Measured properties

| formula | melting point [°C], measured |
|---|---|
| ZnGd2S4 | 1580 |
| KBr (cubic) | 728 |
| CaAl4O7 (α, monoclinic, incongruent, approximate) | 1765 |
| InAs2Se4 (incongruent) | 605 |
| LiH | 680 |
| ICN (triple point, at 132.1 kPa) | 148 |
| Tl4V2O7 | 454 |
| RbPb2Cl5 | 423 |
| Ti3Al (D0_19 order lost above 1100 C) | 1600 |
| BaAl2Si2O8 (celsian) | 1780 |
| LiTl (approximate) | 510 |
| InGaCl4 | 262 |
| K3CrCl6 | 820 |
| Li3.55Al0.15SiO4 (solid solution at Al solubility limit) | 1150 |
| Cl2 (solid, triple point) | -101 |
| MoPd (hexagonal close-packed, incongruent, peritectic) | 1755 |
| ZrO2 (stabilised) | 2690 |
| Ce2S3 (I-43d, γ, Th3P4-defect structure) | 2060 |
| P2O5 | 420 |
| V2O3 | 1971 |
| CsBr (approximate) | 636 |
| CdTe (F-43m, zinc blende, congruent) | 1092 |
| Ag2Te | 959 |
| Ca(ReO4)2 | 934 |
| Al2O3 | 2070 |
| Ca2SiO4 (congruent) | 2130 |
| WC | 2876 |
| H2Se2O7 | 19 |
| Cu2GeS3 (diamond type) | 956 |
| GdTl (congruent) | 1270 |
| YCo5 (P6/mmm, CaCu5 type) | 1360 |
| Pd2Be | 1090 |